Measured properties

TiB2 (ceramic, density 4.48 g/cm3) by measurement -> longitudinal speed of sound 10.9 km/s